Values from experiment

According to lab measurements, CdTe (bulk) has a band gap of 1.5 eV.
According to lab measurements, Si (electrical and photoconductivity measurements) has a band gap of 1.19 eV.
In the laboratory, MnSi1.7 (resistivity vs temperature) shows a band gap of 0.68 eV.
In the laboratory, InAs (F-43m, zincblende, direct, 0 K) shows a band gap of 0.41 eV.
According to lab measurements, InN (P63mc, wurtzite, direct, 300 K) has a band gap of 0.68 eV.
According to lab measurements, CuInSe2 (literature value) has a band gap of 1.01 eV.
According to lab measurements, InP (low temperature, exciton energy plus binding energy, exciton spectroscopy) has a band gap of 1.42 eV.
In the laboratory, GaAs (band-to-band emission peak, n-type Te-doped, photoluminescence, 77 K) shows a band gap of 1.5 eV.
In the laboratory, InSb (value at 0 K, approximate, photoconduction spectral dependence, 0 K) shows a band gap of 0.23 eV.
According to lab measurements, CsCdCeSe3 (orthorhombic) has a band gap of 2.4 eV.
In the laboratory, P (black, direct, bulk) shows a band gap of 0.35 eV.
According to lab measurements, InP (extrapolated to 0 K, 0 K) has a band gap of 1.42 eV.
According to lab measurements, CuInSe2 (I-42d, chalcopyrite, approximate) has a band gap of 1.02 eV.
In the laboratory, MgO (Fm-3m, rocksalt, direct) shows a band gap of 7.67 eV.
In the laboratory, In0.02Ga0.98N (film, n-type, on sapphire, photoluminescence and X-ray diffraction, 298 K) shows a band gap of 3.3 eV.
According to lab measurements, In0.02Ga0.98As0.26P0.74 (indirect, from Te donor-bound exciton line plus 30 meV, photoluminescence, 2 K) has a band gap of 2.2 eV.
In the laboratory, RuGa2 shows a band gap of 0.42 eV.
In the laboratory, GaSb (F-43m, zincblende, direct, 300 K) shows a band gap of 0.72 eV.
According to lab measurements, EuO (between 4f and 5d states) has a band gap of 1.12 eV.
According to lab measurements, FeSi2 (β, high-purity) has a band gap of 0.8 eV.
According to lab measurements, Si (monolayer, silicene, Al2O3-encapsulated, on SiO2, in transistor) has a band gap of 0.21 eV.
According to lab measurements, SmS has a band gap of 0.22 eV.
In the laboratory, CdS (P63mc, wurtzite, direct, 298 K) shows a band gap of 2.53 eV.
According to lab measurements, TlInGe2Se6 (trigonal) has a band gap of 2.38 eV.
According to lab measurements, C (amorphous, film, diamond-like carbon, pulsed laser deposited, YAG laser) has a band gap of 0.98 eV.
In the laboratory, CaS (Fm-3m, rock salt) shows a band gap of 4.41 eV.
According to lab measurements, HgBr2 (end member of Hg(Br,I)2 series) has a band gap of 3.5 eV.
According to lab measurements, InP (direct, extrapolated to 0 K, 0 K) has a band gap of 1.42 eV.
In the laboratory, CoAs3 (Im-3, polycrystal, skutterudite, approximate, thermal activation gap, hot-pressed, Hall coefficient vs temperature) shows a band gap of 0.18 eV.
In the laboratory, AlSb (300 K) shows a band gap of 1.65 eV.
According to lab measurements, CuY3GeS7 (hexagonal, approximate) has a band gap of 2.12 eV.
In the laboratory, Lu2O3 (Ia-3, bixbyite) shows a band gap of 5.5 eV.